Measured properties

Researchers measured Y3Al5O12 (Ia-3d, at 590 nm, garnet, Nd-doped laser crystal) and found that its refractive index is 1.8.
Researchers measured PbSO4 (at 589 nm, least principal value, 298 K) and found that its refractive index is 1.9.
When KH2AsO4 (at 546 nm, paraelectric, point group -42m, in the basal plane) is measured, the refractive index is 1.6.
Researchers measured AlFe(SO4)3(H2O)9 (at 589 nm, greatest principal value) and found that its refractive index is 1.6.